Experimental results

Experiment gives BN (film, plasma deposited) an optical gap of 5.0 eV. Experiments find that Si (amorphous, film, hydrogenated (a-Si:H), undoped, sputtered at 240 C, 0.2 Pa hydrogen, as-deposited, optical transmission) has an optical gap of 1.86 eV. Experiment gives Ga2O3 (C2/m, β, direct absorption edge, E parallel to a*, Mg-doped, (010) crystal, polarized transmittance, along a*, 298 K) an optical gap of 4.57 eV. Experiment gives CdS (film, hexagonal, direct, n-type, chemical bath deposited, optical transmission, 298 K) an optical gap of 2.4 eV. Experiment gives ZnO (film, hexagonal, direct, pulsed laser deposited, annealed at 373 K, Tauc plot) an optical gap of 3.2 eV. Experiment gives Ti0.9Fe0.1O2 (I41/amd, film, anatase, nominal composition, UV-visible transmission) an optical gap of 3.23 eV. Experiment gives Na0.792K0.008Ba0.2Nb0.8Ti0.2O3 (ceramic, direct-gap Tauc plot, UV-visible Tauc plot) an optical gap of 3.42 eV. Experiment gives In2O3 (film, 5.2e+20 carriers per cm³, Mo-doped, sputtered film) an optical gap of 4.3 eV. Experiments find that Se (amorphous, approximate position of broad absorption edge, optical absorption, 298 K) has an optical gap of 1.8 eV. Experiments find that CdS (film, undoped, SILAR-grown) has an optical gap of 2.45 eV. Experiments find that Fe2O3 (R-3c, film, hematite, direct transition assumed, CVD film grown 10 cm from precursor, Tauc plot) has an optical gap of 2.31 eV. Experiments find that Si0.95H0.05 (amorphous, film, a-Si:H, 5.0% H, LPCVD at 450 C, Tauc plot) has an optical gap of 1.5 eV. Experiment gives BN (cubic) an optical gap of 6.36 eV. Experiments find that Ba2TbBiO6 (polycrystal, monoclinic double perovskite, indirect transition assumed, diffuse reflectance Tauc plot) has an optical gap of 0.92 eV. Experiment gives Ge2Sb2Te5 (amorphous, film, optical transmission) an optical gap of 0.61 eV. Experiments find that ZnS (powder, high-surface-area photocatalyst powder, batch B, diffuse reflectance) has an optical gap of 3.64 eV.